RbNiF3 (P63/mmc, 6H, Rb(1)-F(1), six bonds, for Rb-F) by measurement -> bond length 2.9 Å
WOCl4 (I4, body-centered tetragonal, for W-Cl) by measurement -> bond length 2.3 Å
Mn(OH)2 (CdX2 type (layered), for Mn-O) by measurement -> bond length 2.2 Å
B2Li1.2Ni2.5 (P6222, for Ni-B) by measurement -> bond length 2 Å
ErRh4B4 (I41/acd, LuRu4B4 type, for B-B) by measurement -> bond length 1.8 Å
VOSO4 (β, short vanadyl V=O bond, for V-O) by measurement -> bond length 1.6 Å
(Ca2CoO3)0.62CoO2 (powder, misfit-layered, mean Ca-O2 and Ca-O3 in rock-salt-type subsystem, modulated structure, for Ca-O) by measurement -> bond length 2.5 Å
AgBiO3 (R-3, powder, ilmenite-type, shorter of two distances, for Ag-O, 296 K) by measurement -> bond length 2.4 Å
Ni81B19 (amorphous, mean pair distance in metallic glass, for Ni-Ni) by measurement -> bond length 2.5 Å
NaF (for Na-F) by measurement -> bond length 2.3 Å
Pt2Sn3 (P63/mmc, Pt2Sn3 type, for Pt-Pt) by measurement -> bond length 2.8 Å
CrN (cubic, for Cr-N) by measurement -> bond length 2.1 Å
Cu2P2O7 (β, average, bridging O, for P-O) by measurement -> bond length 1.5 Å
Cd2Zn(PO4)2 (grand mean over phosphate tetrahedra, for P-O) by measurement -> bond length 1.6 Å
Li3PO4 (mean over LiO4 tetrahedron, first Li site, for Li-O) by measurement -> bond length 2 Å
Eu0.667MoO4 (I41/a, defect scheelite type, shorter of two Eu-O distances, for Eu-O) by measurement -> bond length 2.5 Å
MnCoO3 (R-3, ilmenite, shorter 3 of 6 bonds, for Mn-O) by measurement -> bond length 1.9 Å
CsBi4Te6 (C2/m, average over 9- and 10-coordinated Cs sites, for Cs-Te, 293 K) by measurement -> bond length 4 Å
Ce3Ni6Si2 (ordered Ca3Ag8 type, for Ce-Si) by measurement -> bond length 3.1 Å
IF5 (basal F of square-pyramidal molecule, for I-F) by measurement -> bond length 1.9 Å
ZrSO (average, coordination number 3, for Zr-O) by measurement -> bond length 2.1 Å
YBa2Cu3O7 (Cu(1)-O(1), for Cu-O) by measurement -> bond length 1.9 Å
NaMn(H2PO3)3(H2O) (Pbca, shortest P-O bond, for P-O) by measurement -> bond length 1.5 Å
C (P63/mmc, graphite 2H, within layer, for C-C) by measurement -> bond length 1.4 Å
MoF5 (mean of the 4 short bonds in MF6 octahedra, for Mo-F) by measurement -> bond length 1.8 Å
PdPS (Pbcn, PdPS type, for P-S) by measurement -> bond length 2.1 Å
(ClS)2N(MoCl5(NSCl)) (P21/c, in cation, N(2)-S(2), for N-S) by measurement -> bond length 1.6 Å
KAl3(SO4)2(OH)6 (alunite, mean of 12 K-O, for K-O) by measurement -> bond length 2.9 Å
Fe (Im-3m, A2 (bcc), for Fe-Fe, 298 K) by measurement -> bond length 2.5 Å
PbMoO4 (I41/a, scheelite, four shorter of eight Pb-O bonds, for Pb-O) by measurement -> bond length 2.6 Å
Tl (Im-3m, bcc, for Tl-Tl) by measurement -> bond length 3.4 Å
Ne (Fm-3m, fcc, extrapolated to 0 K and zero pressure, for Ne-Ne) by measurement -> bond length 3.1 Å